Experimental results

Experiment gives MoSi2 a work function of 4.73 eV.

Experiments find that W (Richardson-Dushman fit) has a work function of 4.5 eV.

Experiments find that Bi (polycrystal) has a work function of 4.34 eV.

Experiments find that CaB6 has a work function of 2.9 eV.

Experiment gives ZnO ((000-1) face, sputtered and annealed, extrapolated to time zero after annealing) a work function of 6 eV.

Experiment gives W (Richardson constant b) a work function of 4.5155 eV.

Experiment gives C (amorphous, film, tetrahedral amorphous carbon (ta-C), hydrogen-free, highly sp3 bonded) a work function of 4.9 eV.

Experiment gives Ba (approximate bulk value) a work function of 2.7 eV.

Experiment gives Bi (rhombohedral) a work function of 4.34 eV.

Experiments find that Cu2O (film, polycrystalline) has a work function of 4.9 eV.

Experiment gives Ti (polycrystal, Richardson plot value, fitted with A) a work function of 3.9 eV.

Experiment gives Ti (mean of literature values) a work function of 4.09 eV.

Experiments find that NiSi (approximate value) has a work function of 4.84 eV.

Experiments find that W ((210) face, 298 K) has a work function of 4.34 eV.

Experiments find that W (polycrystal, approximate value) has a work function of 4.6 eV.

Experiments find that Pt ((111) face, clean surface before Cu deposition) has a work function of 5.5 eV.

Experiments find that LaB6 ((100) face, Richardson constant 14 A/cm2K2) has a work function of 2.47 eV.

Experiments find that W ((229) face) has a work function of 4.34 eV.

Experiments find that Zn has a work function of 4.27 eV.

Experiment gives SiC (hexagonal, thermionic emission measured at 1700-1800 K) a work function of 4.02 eV.

Experiment gives BaB6 (extrapolated to 0 K; increases linearly with temperature) a work function of 3.45 eV.

Experiment gives Pr a work function of 3 eV.

Experiment gives Hf (polycrystal, Richardson plot value, fitted with A) a work function of 3.6 eV.

Experiment gives Mo (old data) a work function of 4.3 eV.

Experiment gives K a work function of 2.2 eV.

Experiments find that Mo ((100) face) has a work function of 4.53 eV.

Experiment gives Sn (β-Sn (white)) a work function of 4.42 eV.

Experiment gives Ni a work function of 4.87 eV.

Experiment gives LaB6 a work function of 2.5 eV.

Experiments find that Au ((110) face) has a work function of 5.16 eV.

Experiments find that Ni (mean of literature values) has a work function of 4.84 eV.

Experiment gives Nb (Im-3m, (100) face, bcc) a work function of 4.02 eV.